Values from experiment

Co(NH3)6(SO3F)2 (Fm-3m, K2PtCl6 type (J1_1)) was studied experimentally, and its unit cell equals a = 11.51 Å.
Pa2OF8 (Pa2F9 type, body-centred cubic) was studied experimentally, and its unit cell equals a = 8.406 Å.
ZnMoTeO6 (orthorhombic) was studied experimentally, and its unit cell equals c = 8.909 Å.
As measured, DyRhSn (P-62m, Fe2P type) is found to have a unit cell of a = 7.529 Å, c = 3.771 Å.
AgCl (Fm-3m, sodium chloride structure, 298 K) was studied experimentally, and its unit cell equals a = 5.54 Å.
As measured, Ag2Mo6Se6 (M2Mo6X6 type, hexagonal) is found to have a unit cell of a = 8.51 Å.
As measured, (Pb4O2Al(OH)5)2(S2O3)2H2(S2O3)(H2O)5 (dinilawiite) is found to have a unit cell of a = 17.41 Å, b = 9.219 Å, c = 21.698 Å.
BaRuO3 (P63/mmc, 4H) was studied experimentally, and its unit cell equals a = 5.729 Å, c = 9.5 Å.
As measured, Ca2Fe1.5Mn0.5O5 (brownmillerite) is found to have a unit cell of a = 5.363 Å, b = 15.051 Å, c = 5.528 Å.
As measured, Ag2Ti(S2O7)3 (P-3) is found to have a unit cell of a = 16.518 Å, c = 10.191 Å.
MgCO3 (R-3c) was studied experimentally, and its unit cell equals a = 4.634 Å, c = 15.019 Å.
As measured, Zn0.94Ni0.01Co0.05O (P63mc, powder, wurtzite, nominal composition, calcined at 1200 C) is found to have a unit cell of c = 5.21 Å.
NiAs2 (pararammelsbergite) was studied experimentally, and its unit cell equals a = 5.74 Å, b = 5.81 Å, c = 11.41 Å.
Co2MnAl (bulk) was studied experimentally, and its unit cell equals a = 5.756 Å.
As measured, AgGaGe4Se10 (orthorhombic γ-phase) is found to have a unit cell of b = 23.769 Å.
Ag0.57Bi0.43S0.93 (Fm-3m, α, cubic, quenched solid solution, 57 mol% Ag2S) was studied experimentally, and its unit cell equals a = 5.7 Å.